Reported measurements

compound	density (experimental) [g/cm³]
As (grey, trigonal, 298 K)	5.73
Mn5SiC (Cmc21, X-ray density)	6.67